Measured properties

compound, source, heat capacity [J/(mol K)]
"Mn2O3 (bixbyite, 298 K)", experimental, 102
"Fe2O3 (hematite, 99.2% pure, 291.9 K)", experimental, 103